Reported measurements

- TaC (face-centred cubic): superconducting temperature (lab-measured) 9.2 K
- Hg0.8Tl0.2Ba2Ca2Cu3O8.111 (ceramic, Hg-1223, sintered in capsule, no oxygen anneal): superconducting temperature (lab-measured) 125 K
- Rb0.2WO3 (hexagonal): superconducting temperature (lab-measured) 4.35 K
- Nb3Al (Pm-3n, A15): superconducting temperature (lab-measured) 17.6 K
- CaIrSi3 (BaNiSn3 type): superconducting temperature (lab-measured) 3.6 K
- La0.6Rh4P12 (Im-3, filled skutterudite): superconducting temperature (lab-measured) 17 K
- N0.93Nb0.85Zr0.15 (Fm-3m, B1): superconducting temperature (lab-measured) 13.8 K
- Cr0.1Ti0.3V0.6: superconducting temperature (lab-measured) 5.6 K
- Tl2Ba2Ca2Cu3O10 (ceramic, nominal formula): superconducting temperature (lab-measured) 122 K
- K2Mo15S19 (rhombohedral In2Mo15Se19 type): superconducting temperature (lab-measured) 3.32 K
- YBa2Cu3O7 (polycrystal, transition midpoint, fine-grained, exact oxygen content unknown): superconducting temperature (lab-measured) 90 K
- LuRuB2 (orthorhombic LuRuB2 type): superconducting temperature (lab-measured) 10 K
- Tl0.5Pb0.5Sr2Ca2Cu3O9 (approximate maximum value): superconducting temperature (lab-measured) 120 K
- (La0.925Ba0.075)2CuO4: superconducting temperature (lab-measured) 27 K
- Pb (fcc): superconducting temperature (lab-measured) 7.193 K
- Nb3Sn0.92Al0.08 (Pm-3n, Cr3Si type): superconducting temperature (lab-measured) 17.9 K
- Rh3Y (P63/mmc, CeNi3 type): superconducting temperature (lab-measured) 1.07 K
- Nb3Sn (fast-neutron irradiated 4x10^20 cm^-2, annealed 750 C): superconducting temperature (lab-measured) 13.99 K
- Tc (hcp): superconducting temperature (lab-measured) 7.77 K
- URu2Si2 (annealed at 1000 C, ambient pressure): superconducting temperature (lab-measured) 1.3 K
- Bi2Sr2CaCu2O8 (perovskite layers): superconducting temperature (lab-measured) 92 K
- Ag7FO8 (cubic): superconducting temperature (lab-measured) 0.3 K
- La0.9Y0.1Co2B2: superconducting temperature (lab-measured) 4.2 K
- NbTi (Im-3m, A2): superconducting temperature (lab-measured) 9.3 K
- Nb0.2Ta0.2Ti0.2Zr0.2Si0.2V0.2 (bcc): superconducting temperature (lab-measured) 4.3 K
- Si (doped with 5-8% boron, p-type): superconducting temperature (lab-measured) 0.35 K
- HgBa2CaCu2O6 (optimally doped with excess oxygen): superconducting temperature (lab-measured) 120 K
- V3Si (film, A-15, saturated value after heavy 2 MeV 4He irradiation damage): superconducting temperature (lab-measured) 2.2 K
- YBa2Cu3O7 (oxygen content given as 7-x): superconducting temperature (lab-measured) 90 K
- CaRbFe4As4 (P4/mmm, polycrystal, 1144-type, approximate onset of diamagnetism): superconducting temperature (lab-measured) 36 K
- PdBi2 (α): superconducting temperature (lab-measured) 1.45 K
- Si2Th (α): superconducting temperature (lab-measured) 3.2 K